Experimental results

| compound | band gap [eV], experimental |
|---|---|
| In0.16Ga0.84As (direct, Varshni fit extrapolated to 0 K, photoreflectance, 0 K) | 1.28 |
| CoSb3 (Im-3, skutterudite, from band-model fit, Shubnikov-de Haas) | 0.03 |